Reported measurements

According to lab measurements, Sn (normal state, typical, depends on purity, 0.8 K) has a thermal conductivity of 6000 W/(m K).
According to lab measurements, Sn (373 K) has a thermal conductivity of 60 W/(m K).
In the laboratory, Hf (hcp, 300 K) shows a thermal conductivity of 23 W/(m K).
According to lab measurements, UN (300 K) has a thermal conductivity of 14 W/(m K).
In the laboratory, YbTe (lattice part, approximate, 300 K) shows a thermal conductivity of 2 W/(m K).
In the laboratory, U (Cmcm, α, 300 K) shows a thermal conductivity of 28 W/(m K).
In the laboratory, Pt (highest-purity specimen, 100 K) shows a thermal conductivity of 79 W/(m K).
In the laboratory, Zn (P63/mmc, hcp) shows a thermal conductivity of 112 W/(m K).
According to lab measurements, Fe3Al2Si3O12 (polycrystal, almandine garnet, 298 K) has a thermal conductivity of 3.3 W/(m K).
According to lab measurements, Ti (polycrystal, commercial purity (JIS grade 2, TP340)) has a thermal conductivity of 17 W/(m K).
In the laboratory, Mo (127 um diameter fiber) shows a thermal conductivity of 145 W/(m K).
According to lab measurements, GaAs (cubic, 500 K) has a thermal conductivity of 27 W/(m K).
According to lab measurements, TiC (typical value, 1473.2 K) has a thermal conductivity of 40 W/(m K).
According to lab measurements, Nb3Sn (Pm-3n, A15, 4.2 K) has a thermal conductivity of 0.04 W/(m K).
In the laboratory, SiC (473 K) shows a thermal conductivity of 100 W/(m K).
In the laboratory, Mg (150 K) shows a thermal conductivity of 161 W/(m K).
In the laboratory, C (Fd-3m, diamond, type IIa, insulator, 400 K) shows a thermal conductivity of 1540 W/(m K).
According to lab measurements, Si (film, single-crystal SOI layer, 3 um thick, P-doped 1.0e19 cm-3, 300 K) has a thermal conductivity of 113 W/(m K).
According to lab measurements, C (graphite, pyrolytic, along c, 1000 K) has a thermal conductivity of 1.6 W/(m K).
According to lab measurements, GeTe (approximate, read from a figure, 100 K) has a thermal conductivity of 10 W/(m K).
In the laboratory, Ti0.2Zr0.2Nb0.2Hf0.2Ta0.2C (Fm-3m, ceramic, rock salt) shows a thermal conductivity of 6.4 W/(m K).
According to lab measurements, InAs (500 K) has a thermal conductivity of 15 W/(m K).
According to lab measurements, Er2Zr2O7 (ceramic, fluorite, corrected to full density, 873 K) has a thermal conductivity of 1.4 W/(m K).
In the laboratory, Ag (1200 K) shows a thermal conductivity of 361 W/(m K).